Measured properties

As measured, Si (singly positive vacancy component, for Al) is found to have an activation energy of diffusion of 4.2 eV.